Q: What refractive index has been measured for AgGaS2 (at 530 nm, in the basal plane, 293 K)?
A: 2.65.

Task: give the experimental result for Ca3Mn(OH)6(SO4)2(H2O)3 (at 589 nm, middle principal value).
Answer: refractive index 1.656

Task: give the experimental result for ZnSe (near the band gap, on its long-wavelength side, 300 K).
Answer: refractive index 2.8

Task: give the experimental result for CuFe2(SO4)4(H2O)6 (P21/c, at 589 nm, ransomite, least principal value).
Answer: refractive index 1.631

Q: What refractive index has been measured for CaSe (long-wavelength limit, n infinity)?
A: 2.148.

Task: give the experimental result for Si (at photon energy near the band gap, 298 K).
Answer: refractive index 3.6

Task: give the experimental result for ZnS (at 589 nm, wurtzite, in the basal plane).
Answer: refractive index 2.356

Task: give the experimental result for Ge (in the infrared, rounded).
Answer: refractive index 4

Task: give the experimental result for Al2SiO4F2 (at 589 nm, topaz, colorless gem).
Answer: refractive index 1.62

Q: What refractive index has been measured for Be2SiO4 (at 589 nm, phenakite, greatest principal value)?
A: 1.67.

Task: give the experimental result for BaCl2 (at 589 nm, monoclinic).
Answer: refractive index 1.736

Task: give the experimental result for Cu2Ca2Si3O10(H2O)2 (P21/m, at 589 nm, kinoite, least principal value).
Answer: refractive index 1.638

Task: give the experimental result for K2FeCl5(H2O) (at 589 nm, least principal value).
Answer: refractive index 1.715

Q: What refractive index has been measured for K2UO2(SO4)2(H2O)2 (at 589 nm, greatest principal value)?
A: 1.569.

Q: What refractive index has been measured for NaAuCl4(H2O)2 (at 589 nm, greatest principal value)?
A: 1.75.

Q: What refractive index has been measured for ZnS (mid-visible, 500-550 nm, bulk)?
A: 2.3.